- Ca2(PO4)Cl (at 589 nm, chlor-spodiosite, least principal value): refractive index (experimental) 1.649
- Al2O3 (at 589 nm, in the basal plane, 293 K): refractive index (experimental) 1.7678
- ZrSiO4 (amorphous, at 589 nm, low zircon, metamict natural mineral): refractive index (experimental) 1.8
- CaBe2(PO4)2 (at 589 nm, hurlbutite, greatest principal value): refractive index (experimental) 1.604
- Mn7(AsO4)2(OH)8 (P21/c, at 486 nm, allactite, greatest principal value): refractive index (experimental) 1.7937
- Ni2SiO4 (at 589 nm, orthorhombic, middle principal value): refractive index (experimental) 1.987
- Al2O3 (at 10600 nm): refractive index (experimental) 0.67
- Be4Si2O7(OH)2 (at 589 nm, bertrandite, greatest principal value): refractive index (experimental) 1.613
- NaCl (at 500 nm): refractive index (experimental) 1.53
- LiAlO2 (at 589 nm, orthorhombic, greatest principal value): refractive index (experimental) 1.615
- KCl (infrared optical material): refractive index (experimental) 1.46
- ZnS (P63mc, wurtzite, 298 K): refractive index (experimental) 2.37
- AgI (along c): refractive index (experimental) 2.22
- KAlSi2O6 (at 589 nm, leucite): refractive index (experimental) 1.51
- Mg2SiO4 (at 589 nm, forsterite, middle principal value): refractive index (experimental) 1.659
- Al2O3 (at 5000 nm, sapphire): refractive index (experimental) 1.63